Q: What density has been measured for As2S2 (realgar)?
A: 3.51 g/cm³.

Q: What density has been measured for TeO2 (P41212, paratellurite)?
A: 6.019 g/cm³.

Task: give the experimental result for U (Cmcm, α, 573 K).
Answer: density 18.82 g/cm³

Q: What density has been measured for Ge (cubic, 300 K)?
A: 5.3243 g/cm³.